Reported measurements

formula, source, density [g/cm³]
"P (white, 295 K)", measured, 1.824
"PrSi2 (tetragonal, 298 K)", measured, 5.46
"KAlSi3O8 (orthoclase, specific gravity, rounded)", measured, 2.6
"NH4Cl (solid, 290 K)", measured, 1.5279